Laboratory data

NH4I (P4/nmm, tetragonal (B25), low-temperature phase, below -42.5 °C) was studied experimentally, and its unit cell equals a = 6.18 Å, c = 4.37 Å. Tl2Ba2CaCu2O8 (2212) was studied experimentally, and its unit cell equals c = 29.2 Å. As measured, Tl2Ba2CuO6 (Tl-2201, nominal formula, Tl:Ba:Cu = 0.634:0.654:0.346) is found to have a unit cell of a = 3.871 Å, c = 23.269 Å. As measured, Cu3AsS4 (enargite, 299 K) is found to have a unit cell of a = 6.426 Å, b = 7.422 Å, c = 6.144 Å.